{"formula": "Si (quasi-isotropic, 298 K)", "source": "experimental", "longitudinal speed of sound [km/s]": 8.929}
{"formula": "SiO2 (amorphous, 290 K)", "source": "experimental", "longitudinal speed of sound [km/s]": 6.02}
{"formula": "Na0.42Ca0.58Al1.58Si2.42O8 (plagioclase, along [010])", "source": "experimental", "longitudinal speed of sound [km/s]": 7.71}
{"formula": "Na0.47Ca0.53Al1.53Si2.47O8 (plagioclase, along [011])", "source": "experimental", "longitudinal speed of sound [km/s]": 6.55}